Values from experiment

- K2UF6 (Fm-3m, α, cubic fluorite type, unannealed, metal atoms statistically distributed): unit cell (experimental) a = 5.946 Å